compound & method & thermal conductivity [W/(m K)] \\
\hline
Y3Al5O12 (Ia-3d, garnet, doped with 1 at% Nd) & experiment & 11 \\
Cu (1073 K) & experiment & 352 \\
B4C (ceramic) & experiment & 37 \\
NbBe12 (polycrystal, 922 K) & experiment & 31 \\